ScC was studied experimentally, and its melting point equals 1800 °C. As2O3 (claudetite) was studied experimentally, and its melting point equals 312 °C. As measured, Cu2HgGeTe4 (congruent) is found to have a melting point of 532 °C. As measured, Au (cubic) is found to have a melting point of 1064.4 °C. As measured, Gd2SiO5 (P21/c) is found to have a melting point of 1900 °C. SrBi2B4O10 (incongruent) was studied experimentally, and its melting point equals 790 °C. Ti5Si3 was studied experimentally, and its melting point equals 2150 °C. As measured, Ag2S (α, cubic) is found to have a melting point of 838 °C. Li2Si2O5 (incongruent) was studied experimentally, and its melting point equals 1030 °C. As measured, Be is found to have a melting point of 1284 °C. As measured, Th (approximate) is found to have a melting point of 1750 °C. Sc4Ba3O9 (hexagonal) was studied experimentally, and its melting point equals 2030 °C. Cr7C3 (hexagonal) was studied experimentally, and its melting point equals 1755 °C. InBr3 was studied experimentally, and its melting point equals 435 °C. KCr(SO4)2(H2O)12 (alum) was studied experimentally, and its melting point equals 89 °C. As measured, Rb2TeCl6 (Fm-3m, K2PtCl6 type, air and moisture excluded) is found to have a melting point of 670 °C. As measured, SnS2 is found to have a melting point of 882 °C. As measured, HN3 (solid) is found to have a melting point of -80 °C. ZnSb (melts with decomposition) was studied experimentally, and its melting point equals 546 °C. As measured, RuO4 (brown modification) is found to have a melting point of 27 °C. Mg3P2 was studied experimentally, and its melting point equals 1200 °C. As measured, W5Si3 (tetragonal) is found to have a melting point of 2350 °C. KNO3AgNO3 (monoclinic) was studied experimentally, and its melting point equals 125 °C. As measured, Yb (bcc) is found to have a melting point of 819 °C.